compound, source, density [g/cm³]
"NH4Br (solid, 260 K)", measured, 2.4
"Rb (Im-3m, bcc)", measured, 1.5
Sc (298 K), measured, 3
"Pb(OH)Cl (C2/m, paralaurionite, calculated from X-ray cell)", measured, 6.3
"P (white, 293 K)", measured, 1.8
"NiFe2O4 (ceramic, X-ray density)", measured, 5.4
"Cu0.8Co0.2Fe2O4 (Fd-3m, ceramic, spinel, X-ray density)", measured, 5.5
La2S3 (α), measured, 4.9
"LaSrCo0.5Fe0.5O3.942 (I4/mmm, powder, Ruddlesden-Popper n=1, from lattice constants, pO2 = 0.1 atm, 967 K)", measured, 6
NH4I (288 K), measured, 2.5
"Ga (Cmce, A11)", measured, 5.9
CaF2, measured, 3.1
Rb2Te, measured, 3.6
TlAsS2 (lorandite), measured, 5.5
"NaAlSi3O8 (albite, 298 K)", measured, 2.6
Co(IO3)2, measured, 4.9